As measured, Ti0.5Ta0.5S2 (hexagonal) is found to have a unit cell of a = 3.34 Å, c = 5.8 Å.
As measured, TiSi2 (TiSi2 type) is found to have a unit cell of a = 8.252 Å, b = 4.783 Å, c = 8.54 Å.
NaNbF6 (cubic, NaSbF6 type) was studied experimentally, and its unit cell equals a = 8.28 Å.
As measured, Fe3C (cementite) is found to have a unit cell of a = 4.518 Å, b = 5.069 Å, c = 6.736 Å.
SiO2 (β-quartz, 848 K) was studied experimentally, and its unit cell equals a = 4.989 Å, c = 5.446 Å.
Sm6NiGe2S14 (hexagonal) was studied experimentally, and its unit cell equals c = 5.743 Å.
As measured, Sr3Al12Pr10Si18O18N36 (powder, cubic) is found to have a unit cell of a = 13.356 Å.
WN2 (rhombohedral) was studied experimentally, and its unit cell equals a = 2.89 Å, c = 16.4 Å.
Al2BeO4 (chrysoberyl, Pmcn setting) was studied experimentally, and its unit cell equals a = 5.47 Å, b = 4.42 Å, c = 9.39 Å.
BaCoF4 (BaZnF4 type) was studied experimentally, and its unit cell equals a = 5.852 Å, b = 14.628 Å, c = 4.21 Å.
As measured, TiPd (orthorhombic B19 (AuCd type)) is found to have a unit cell of b = 2.78 Å.
As measured, YbHo2S4 (Yb3S4 type) is found to have a unit cell of a = 12.9 Å, b = 13.04 Å, c = 3.86 Å.
As measured, K2CaCo(NO2)6 (J2_1 or related) is found to have a unit cell of a = 10.19 Å.
Zn(OH)Cl (R-3m, α, C19 type) was studied experimentally, and its unit cell equals a = 3.37 Å.
As measured, Ti8Mn3Ru18B8 (P4/mbm, 298 K) is found to have a unit cell of a = 17.535 Å, c = 2.965 Å.
LaOFeAs (P4/nmm, powder, tetragonal, ZrCuSiAs type, 300 K) was studied experimentally, and its unit cell equals a = 4.03 Å, c = 8.74 Å.
As measured, PbZr0.442Ti0.408Zn0.05Nb0.1O3 (ceramic, tetragonal perovskite, textured layer grown with 1-5 wt% BaTiO3 seeds, co-sintered with ferrite) is found to have a unit cell of a = 4.008 Å, c = 4.098 Å.
As measured, Fe (γ (fcc), 1223 K) is found to have a unit cell of a = 3.656 Å.
As measured, TiSe2 (P-3m1, CdI2 type (C6)) is found to have a unit cell of a = 3.54 Å, c = 5.99 Å.
As measured, Pd5Zn21 (γ-brass) is found to have a unit cell of a = 9.09 Å.
As measured, NiS2 (Pa-3, vaesite, pyrite type) is found to have a unit cell of a = 5.679 Å.
As measured, LaF3 (hexagonal) is found to have a unit cell of a = 7.186 Å.
AgFe3(SO4)2(OH)6 (alunite type) was studied experimentally, and its unit cell equals c = 16.43 Å.
Al70.2Ni15.1Co14.7 (decagonal quasicrystal, type I superstructure, period along tenfold axis, rounded, along c) was studied experimentally, and its unit cell equals c = 8 Å.